formula & method & formation enthalpy [kJ/mol] \\
\hline
TlSe (298 K) & experiment & -61.3 \\